Task: give the experimental result for Na10NbGaAs6 (monoclinic, 200 K).
Answer: monoclinic angle β 90.908 °

Task: give the experimental result for CaMgSi2O6 (diopside).
Answer: monoclinic angle β 106.02 °

Q: What monoclinic angle β has been measured for (NH4)2In2Ge2Se8 (monoclinic)?
A: 95.214 °.

Task: give the experimental result for Ag7TaS6 (powder, argyrodite-type, phase II (monoclinic), low-temperature phase, below about 280 K).
Answer: monoclinic angle β 90.07 °